LiNbO3 (trigonal, 3m) | measured | piezoelectric coefficient d33 6 pC/N
BaTiO3 (ceramic, poled ceramic, thickness oscillation, depends on exact composition) | measured | piezoelectric coefficient d33 190 pC/N
Bi0.7Ba0.3Fe0.7Ti0.3O3 (ceramic, coarse-grained) | measured | piezoelectric coefficient d33 225 pC/N
Ba0.85Ca0.15Ti0.9Zr0.1O3 (ceramic, textured ceramic, 82% texture, along [001]) | measured | piezoelectric coefficient d33 470 pC/N
BaTiO3 (tetragonal, engineered neutral domains, domain size 22 um, along [111], 298 K) | measured | piezoelectric coefficient d33 256 pC/N
Bi4Ti2.95(Mg0.3333Nb0.6667)0.05O12 (ceramic) | measured | piezoelectric coefficient d33 30 pC/N
ZnS (hexagonal, point group C6v) | measured | piezoelectric coefficient d33 3.2 pC/N
Pb(Zn0.3017Nb0.6033Ti0.095)O3 (perovskite, morphotropic phase boundary, poled along measurement direction, along [111]) | measured | piezoelectric coefficient d33 600 pC/N
Pb(Zn0.31Nb0.62Ti0.07)O3 | measured | piezoelectric coefficient d33 2400 pC/N
AlN | measured | piezoelectric coefficient d33 4.5 pC/N
PbZr0.6Ti0.4O3 (film, oriented film on substrate, along [111]) | measured | piezoelectric coefficient d33 40 pC/N
Ba0.85Ca0.15Ti0.9Zr0.1O3 (ceramic, R-O-T phase boundary) | measured | piezoelectric coefficient d33 572 pC/N
Pb(Zn0.3333Nb0.6667)0.2(Zr0.5Ti0.5)0.8O3 (ceramic, poled) | measured | piezoelectric coefficient d33 500 pC/N
BaTiO3 (P4mm, tetragonal perovskite, along [111], 298 K) | measured | piezoelectric coefficient d33 180 pC/N
(K0.55Na0.45)0.965Li0.035Nb0.8Ta0.2O3 | measured | piezoelectric coefficient d33 262 pC/N
CaBi6Nb2Ti3O21 (film, CaBi2Nb2O9-Bi4Ti3O12 intergrowth, approximate, converse effect under field, (200)/(020)-textured 200 nm film) | measured | piezoelectric coefficient d33 90 pC/N
PbNb2O6 (ceramic, poled, low signal, 298 K) | measured | piezoelectric coefficient d33 85 pC/N
K0.95Li0.05Ta0.22Nb0.78O3 (approximate value, poled along [001]) | measured | piezoelectric coefficient d33 260 pC/N
BaTiO3 | measured | piezoelectric coefficient d33 141 pC/N
BaTiO3 (ceramic, bulk, 300 K) | measured | piezoelectric coefficient d33 190 pC/N
K0.5Na0.5NbO3 (less well densified sample) | measured | piezoelectric coefficient d33 80 pC/N
LiNbO3 (point group 3m) | measured | piezoelectric coefficient d33 6 pC/N
AlN (P63mc, wurtzite) | measured | piezoelectric coefficient d33 5.5 pC/N
PbMg0.2167Nb0.4333Ti0.35O3 (ceramic) | measured | piezoelectric coefficient d33 563 pC/N
BiFeO3 (film, remanent, out-of-plane, fully clamped epitaxial film, along c, 298 K) | measured | piezoelectric coefficient d33 70 pC/N
CaBi2Nb2O9 (ceramic, Aurivillius, textured 95%, TGG) | measured | piezoelectric coefficient d33 18 pC/N
Li0.06(K0.5Na0.5)0.94NbO3 | measured | piezoelectric coefficient d33 105 pC/N
LiGaO2 (orthorhombic) | measured | piezoelectric coefficient d33 8.6 pC/N
Pb(Zn0.3333Nb0.6667)0.92Ti0.08O3 (perovskite, effective coefficient along cut direction, along [111]) | measured | piezoelectric coefficient d33 82 pC/N
K0.53Na0.47NbO3 (flux grown) | measured | piezoelectric coefficient d33 110 pC/N
Bi0.475Na0.4425K0.025Li0.0075Ba0.05TiO3 (ceramic, poled) | measured | piezoelectric coefficient d33 163 pC/N
Bi0.47Na0.47Ba0.06TiO3 (ceramic, poled, morphotropic phase boundary composition, sintered at 1200 C) | measured | piezoelectric coefficient d33 125 pC/N